Values from experiment

| compound | band gap [eV], lab-measured |
|---|---|
| Cu2ZnSnSe4 (I-4, kesterite, direct) | 0.9 |
| InSb (cubic, direct, 4.2 K) | 0.2 |
| CaS (indirect, X-Γ, 2 K) | 4.4 |
| CuInSe2 (I-42d, chalcopyrite, direct, 300 K) | 1.0 |